Experimental results

compound	density (lab-measured) [g/cm³]
Na3AlF6 (P21/c, cryolite, given as specific gravity)	3